Reported measurements

| compound | diffusion prefactor D0 [cm²/s], measured |
|---|---|
| Nb (for N, 423 to 573 K) | 0.0086 |
| CaF2 (Fm-3m, fluorite, intrinsic, for Ca) | 130 |
| PbS (1e+18 carriers per cm³, p-type, for Cu) | 0.005 |
| Cr0.517Fe0.483 (for Fe, 1273 to 1473 K) | 27 |
| Fe (Fm-3m, γ, for H, 1203 to 1393 K) | 0.00663 |
| Si (low dopant concentration, below 1e18 cm-3, for P) | 3.85 |
| Si (positive-defect contribution to intrinsic diffusivity, for Al) | 2480 |
| Se (for Te, 490 K) | 5.4e-06 |
| InSb (for Au, 413 to 783 K) | 0.0007 |
| Si (intrinsic diffusion, for As) | 22.9 |
| PbSe (fast component, for Na, 673 to 1123 K) | 5.6e-06 |
| Tl (P63/mmc, hcp, for Ag, in the basal plane, 388 to 493 K) | 0.038 |
| Ag (for Sn, 865 to 1210 K) | 0.255 |
| Ag (for Au) | 0.26 |
| Cu (for S, 1073 to 1273 K) | 23 |
| Na2Si9O19 (amorphous, glass, self-diffusion, for Na, 573 to 773 K) | 0.000794 |